compound, source, longitudinal speed of sound [km/s]
"Pb (isotropic average from elastic moduli, 298 K)", measured, 2.14
"Mg2SiO4 (Pnma, polycrystal, α (olivine), 298 K)", measured, 8.53
"Zn (hcp, along c)", measured, 2.98
"MgSiO3 (R-3, ilmenite, isotropic average from elastic moduli, 298 K)", measured, 10.1
"CaF2 (fluorite, along [100], 293 K)", measured, 7.19
BeO, measured, 12.4
Mo (298 K), measured, 6.65
"KMgF3 (Pm-3m, cubic perovskite, Hill average of single-crystal elastic constants, 293 K)", measured, 6.669
"Be2B (ceramic, contains BeO and BeB2 impurities, some porosity)", measured, 12.7
Al (approximate), measured, 6.42
"KMg3AlSi3O10(OH)2 (phlogopite, sample of density 2.80 g/cm3, along [010])", measured, 7.95
"MgSiO3 (Pnma, perovskite (GdFeO3 type))", measured, 10.94
"MgCO3 (R-3c, calcite type, Hill average of single-crystal stiffnesses, 298 K)", measured, 8.241
"Na0.84Ca0.16Al1.16Si2.84O8 (plagioclase, along [010])", measured, 7.87
"TiB2 (ceramic, hot pressed, 98.9% TiB2, 1% void fraction)", measured, 11.23
Au (approximate), measured, 3.24
"RbMnF3 (polycrystal, perovskite structure)", measured, 5.12
"Mg1.834Fe0.166SiO4 (Pnma, olivine)", measured, 8.481
"MgO (Fm-3m, periclase, isotropic average from single crystal, 298 K)", measured, 9.692
"Ni (along [110], 293 K)", measured, 6.01
"NaCl (halite, isotropic polycrystal average)", measured, 4.5
"AgCl (along [100], 293 K)", measured, 3.29
"SiO2 (quartz, X cut, plate (bulk) velocity, along a)", measured, 5.72
SiC (cubic), measured, 11.2